Reported measurements

[experimental] La0.1Sr0.9RuO3: Curie temperature = 133 K
[experimental] Ni (film, (111) face, 3 monolayers thick on W(110)): Curie temperature = 371 K
[experimental] TmAu4: Curie temperature = 2 K
[experimental] SrRuO3 (film, 10 unit cells thick, strained on Nb-doped SrTiO3 (001)): Curie temperature = 142 K
[experimental] Fe3O4 (Fd-3m, spinel): Curie temperature = 860 K
[experimental] La0.60Ba0.40Fe0.06Mn0.94O3 (perovskite, at 0.05 T): Curie temperature = 257 K
[experimental] La0.7Ca0.3MnO3 (ceramic, orthorhombic perovskite): Curie temperature = 250 K
[experimental] Fe3Ge (fcc, annealed at about 900 K): Curie temperature = 755 K
[experimental] ThCo4.8: Curie temperature = 410 K
[experimental] Ni50Mn35.5In14.5 (polycrystal, martensite, as-spun ribbon): Curie temperature = 185 K
[experimental] MnFeF5(H2O)2 (ferrimagnetic ordering, printed as T_N): Curie temperature = 39 K
[experimental] MnFe2O4: Curie temperature = 563 K
[experimental] U2Co11: Curie temperature = 360 K
[experimental] CePdSb (P63/mmc, CaIn2 type, approximate): Curie temperature = 17 K
[experimental] TmAl2 (approximate): Curie temperature = 4 K
[experimental] Ho2Fe17C2.5 (R-3m, Th2Zn17 type): Curie temperature = 675 K
[experimental] La1.2Sr1.0Ca0.8Mn2O7: Curie temperature = 71 K
[experimental] RbMg0.32Co0.68F3 (6H): Curie temperature = 35 K
[experimental] Gd0.54Er0.46NiAl: Curie temperature = 30 K
[experimental] Co2NbAl (Fm-3m, L2_1): Curie temperature = 383 K
[experimental] Ca2CrReO6 (B-site ordered perovskite): Curie temperature = 360 K
[experimental] PuGe2 (I41/amd, α-ThSi2 type): Curie temperature = 34.5 K
[experimental] (NH4)2CuCl4(H2O)2: Curie temperature = 0.72 K
[experimental] YFeO3 (weak ferromagnet, canted antiferromagnetic order): Curie temperature = 643 K